formula	bond length (measured) [Å]
KTaO3 (Pm-3m, perovskite, for Ta-O)	2
HoN (Fm-3m, NaCl type (B1), for Ho-N)	2.432
Be (to 6 neighbours in adjacent layers, for Be-Be, 298 K)	2.226
La2NiO4 (apical O along c, for La-O, along c)	2.4
Na2Pt(CN)4(H2O)3 (Pt-Pt spacing along chain, for Pt-Pt)	3.71
NaBrO3 (P213, cubic, for Na-O)	2.38
Rb(HSO4)(H2SO4) (mean, unprotonated O, H2SO4 tetrahedra, for S-O)	1.419
CaF2 (Fm-3m, CaF2 structure, for Ca-F)	2.364
Sn4OF6 (shortest bond at Sn2 site, for Sn-O)	2.07
PbO (red, for Pb-O)	2.31
MnOOH (short bonds of Jahn-Teller distorted octahedron, for Mn-O)	1.88
Rb9O2 (P21/m, mean, Rb coordinated by two O, for Rb-O)	2.82
K3MoF6 (for Mo-F)	2
S (Fddd, α, orthorhombic, A16, mean within S8 rings, for S-S)	2.047
Cu2P2O7 (C2/c, α, shortest of four P-O distances, terminal, for P-O)	1.497
Sr (fcc, atomic spacing along slip direction, for Sr-Sr)	4.31
Cs2O2 (Immm, for O-O)	1.5
InP (F-43m, zincblende, from lattice constant, for In-P, 298 K)	2.54
Ta6Cl14(H2O)7 (bridging Cl, for Ta-Cl)	2.5
Co(OH)2 (CdI2 type, for Co-O)	2.1
Sb2O3 (valentinite, for Sb-O)	2.01
Er5(BO3)2F9 (C2/c, shortest Er-O distance, for Er-O, 293 K)	2.312
Fe2B (body-centered tetragonal, for Fe-B)	2.1799
Se (amorphous, first maximum of radial distribution curve, for Se-Se)	2.32